Experimental results

## Pb (polycrystal, electrodeposited, 99.993% Pb, 5 g load)
Lab-measured results
Knoop hardness: 8 kgf/mm²

## MnSe ((110) face, along [1-11])
Lab-measured results
Knoop hardness: 54 kgf/mm²

## (ZnS)0.897(CuGaS2)0.103 (F-43m, zincblende)
Lab-measured results
Knoop hardness: 298 kgf/mm²

## ZnS (sphalerite)
Lab-measured results
Knoop hardness: 177 kgf/mm²